Reported measurements

## LiBr (298 K)
Experimental results
cohesive energy: 150 kcal/mol

## Fe (heat of sublimation at 25 C, 298 K)
Experimental results
cohesive energy: 95 kcal/mol

## LiF (298 K)
Experimental results
cohesive energy: 216 kcal/mol

## Sr (enthalpy of formation of gaseous atoms, 298 K)
Experimental results
cohesive energy: 39 kcal/mol

## Te (enthalpy of formation of gaseous atoms at 298 K, 298 K)
Experimental results
cohesive energy: 48 kcal/mol

## Sn (tetragonal)
Experimental results
cohesive energy: 76 kcal/mol

## In (298 K)
Experimental results
cohesive energy: 52 kcal/mol

## Pr
Experimental results
cohesive energy: 86 kcal/mol

## Sn (white, enthalpy of atomisation at 298 K, 298.15 K)
Experimental results
cohesive energy: 72 kcal/mol

## Li (sublimation energy, 0 K)
Experimental results
cohesive energy: 37 kcal/mol

## Mg (298 K)
Experimental results
cohesive energy: 35 kcal/mol

## CsI
Experimental results
cohesive energy: 125 kcal/mol